The band gap of HfIrSi is 0 eV, as it is metallic.

LaPt3Si has no band gap: it is a metal.

TaGe0.5Si1.5 is a metallic conductor, and has no band gap.

Consider Mg2SiO4, which has a band gap of around 8.7 eV.